- SeMnO3 (powder, distorted perovskite): Néel temperature (measured) 53.5 K
- DyFeO3: Néel temperature (measured) 645 K